Reported measurements

compound, source, Debye temperature [K]
Os (298 K), experimental, 400
Mo5Si3, experimental, 521
"KBr (from measured elastic constants, elastic)", experimental, 173
"MgCO3 (Hill average from single-crystal elastic constants, elastic, 298 K)", experimental, 746.8